In the laboratory, Li2O shows a melting point of 1438 °C. According to lab measurements, Mn2Sn (P63/mmc, hexagonal, NiAs type, incongruent) has a melting point of 897 °C. According to lab measurements, CaWO4 (I41/a, scheelite) has a melting point of 1620 °C. In the laboratory, Al3Sc (Pm-3m, L12, incongruent) shows a melting point of 1320 °C.